Measured properties

By experiment, one obtains for HoCr3S6 (orthorhombic) a unit cell of a = 12.75 Å.

Measurements on MnO(OH) (manganite, B21/d setting) yield a unit cell of a = 8.86 Å, b = 5.24 Å, c = 5.7 Å.

Measurements on HAl(UO2)4(PO4)4(H2O)40 (P42/n, uranospathite) yield a unit cell of a = 7 Å, c = 30.03 Å.

Measurements on Lu0.5Th0.5Os3B2 (P6/mmm, hexagonal CeCo3B2 type) yield a unit cell of a = 5.523 Å, c = 3.062 Å.

By experiment, one obtains for W a unit cell of a = 3.2 Å.

By experiment, one obtains for Pb0.91La0.09(Zr0.65Ti0.35)0.9775O3 (film, pseudo-cubic perovskite, pseudo-cubic cell, sol-gel film on (110) sapphire, minor pyrochlore) a unit cell of a = 4.079 Å.

By experiment, one obtains for Mn0.748Ga0.252 (fcc, quenched from 850 °C, 298 K) a unit cell of a = 3.78 Å.

By experiment, one obtains for Ti a unit cell of a = 2.951 Å, c = 4.679 Å.

Measurements on Br2 (A14 (I2 type), 123 K) yield a unit cell of a = 6.68 Å, b = 8.74 Å, c = 4.49 Å.

By experiment, one obtains for NbO0.99F2.25 (Pm-3m, ReO3 type) a unit cell of a = 3.889 Å.

By experiment, one obtains for InTeCl (monoclinic) a unit cell of b = 14.07 Å.

Measurements on CuSO4(H2O) yield a unit cell of a = 5.17 Å, b = 5.038 Å, c = 7.575 Å.